AuTh2
Band gap: 0 eV

AuTl2
Band gap: 0 eV